Measured properties

When Si (value at 0 K) is measured, the Debye temperature is 658 K.
Researchers measured MgO (Fm-3m, rock salt, from elastic constants, Hill average, elastic, 300 K) and found that its Debye temperature is 937.2 K.
Researchers measured LiF (from room-temperature elastic constants, elastic, 298 K) and found that its Debye temperature is 715 K.
Researchers measured GdPd (Cmcm, polycrystal, CrB type, Debye plus linear term fitted above Curie point, calorimetric) and found that its Debye temperature is 185 K.
Researchers measured I (limit T to 0 K, calorimetric) and found that its Debye temperature is 109 K.
When C (diamond, approximate, rounded value) is measured, the Debye temperature is 1900 K.
Researchers measured TaC0.78 (Fm-3m, B1, computed per mole of metal atoms only, calorimetric) and found that its Debye temperature is 418 K.
Researchers measured LiF and found that its Debye temperature is 722 K.
Researchers measured Li (from Cv at this temperature, calorimetric, 70 K) and found that its Debye temperature is 384 K.
Researchers measured Pt (cubic, elastic, 0 K) and found that its Debye temperature is 238.44 K.
Researchers measured AgI (F-43m) and found that its Debye temperature is 114 K.
When VC0.88 (calorimetric) is measured, the Debye temperature is 659 K.